## Ni0.1Mg0.9Al2O4 (Fd-3m, powder, spinel, quenched from 1673 K, 294 K)
Experimental results
unit cell: a = 8.08 Å

## NdOs4As12 (Im-3, filled skutterudite)
Experimental results
unit cell: a = 8.53 Å

## CuCe3GeS7 (hexagonal)
Experimental results
unit cell: a = 10.22 Å

## NOTaF6 (cubic)
Experimental results
unit cell: a = 10.22 Å

## AsH3 (cubic, 103 K)
Experimental results
unit cell: a = 6.41 Å

## Cu7.5GeS5.5I0.5 (cubic)
Experimental results
unit cell: a = 9.96 Å

## TbNiGa (TiNiSi type)
Experimental results
unit cell: a = 6.86 Å, b = 4.3 Å, c = 7.35 Å

## K2Mg2(SO4)3 (P213, langbeinite)
Experimental results
unit cell: a = 9.92 Å

## Nb0.222U0.778 (Im-3m, A2)
Experimental results
unit cell: a = 3.45 Å

## Cu3(IO3)6(H2O)2 (bellingerite)
Experimental results
unit cell: a = 7.22 Å, b = 7.82 Å, c = 7.92 Å

## KGaSi3O8 (high sanidine, 298 K)
Experimental results
unit cell: a = 8.67 Å, b = 13.1 Å, c = 7.21 Å

## HgS (cinnabar (B9))
Experimental results
unit cell: a = 4.14 Å, c = 9.49 Å

## FeF3(H2O)3 (α)
Experimental results
unit cell: a = 9.49 Å, c = 9.58 Å

## ZrI2 (α)
Experimental results
unit cell: a = 6.82 Å, b = 3.74 Å, c = 14.94 Å

## Ca(NH4)2H4(P2O7)2
Experimental results
unit cell: a = 7.17 Å, b = 19.99 Å, c = 9.33 Å

## LiNd(PO3)4 (monoclinic)
Experimental results
unit cell: a = 16.41 Å, b = 7.04 Å, c = 9.73 Å

## AgInS2 (ZnO-like (wurtzite type), tempered above 700 C and quenched)
Experimental results
unit cell: a = 4.12 Å, c = 6.67 Å

## Cd0.906Mg0.094 (powder, hexagonal, 299 K)
Experimental results
unit cell: a = 3 Å, c = 5.52 Å

## Ga2PbGeSe6 (orthorhombic)
Experimental results
unit cell: b = 7.58 Å, c = 12.16 Å

## Ba2SnSi2O7S (tetragonal)
Experimental results
unit cell: a = 8.59 Å

## La1.85Sr0.15Cu0.99Ni0.01O4 (powder)
Experimental results
unit cell: a = 3.78 Å, c = 13.23 Å

## BaO (Fm-3m, rock salt)
Experimental results
unit cell: a = 5.53 Å

## Na2Mg4Mn12As2Si12O43(OH)6 (johninnesite)
Experimental results
unit cell: a = 10.44 Å, b = 11.06 Å, c = 9.62 Å

## CdTe (300 K)
Experimental results
unit cell: a = 6.49 Å

## Pd13In5.25Sb3.75 (τ2, monoclinic)
Experimental results
unit cell: a = 15.19 Å, b = 8.8 Å, c = 13.6 Å

## NbC0.99 (Fm-3m, NaCl type)
Experimental results
unit cell: a = 4.47 Å

## Cu3Sb (P63/mmc, hcp)
Experimental results
unit cell: a = 2.77 Å, c = 4.35 Å

## CdAl2Se4 (tetragonal, chalcopyrite type)
Experimental results
unit cell: a = 5.75 Å

## Ba0.05Nd0.95CoO3 (powder, pseudocubic perovskite, doubled pseudocubic cell, nominal oxygen content)
Experimental results
unit cell: a = 7.59 Å

## CuS
Experimental results
unit cell: a = 3.79 Å

## Fe(H2O)2BP2O8(H2O) (hexagonal)
Experimental results
unit cell: a = 9.46 Å, c = 15.71 Å

## CdHg2 (I4/mmm, MoSi2 type)
Experimental results
unit cell: a = 3.97 Å, c = 8.61 Å